Laboratory data

| formula | Young's modulus [GPa], measured |
|---|---|
| Zn (polycrystal, 298 K) | 100.7 |